Measured properties

Pt (1273 K) by measurement -> thermal conductivity 84 W/(m K)
C (Fd-3m, diamond, type I, nitrogen-containing) by measurement -> thermal conductivity 900 W/(m K)
SiO2 (amorphous, film, deposited from TEOS) by measurement -> thermal conductivity 1.26 W/(m K)
Cu (commercially pure grade CDA110) by measurement -> thermal conductivity 394 W/(m K)
ZrC (Fm-3m, NaCl type (B1), 1673 K) by measurement -> thermal conductivity 38.5 W/(m K)
TiO0.83 (77 K) by measurement -> thermal conductivity 5.4 W/(m K)
C (Fd-3m, diamond, type IIb, 473 K) by measurement -> thermal conductivity 780 W/(m K)
Ti (hcp) by measurement -> thermal conductivity 21.6 W/(m K)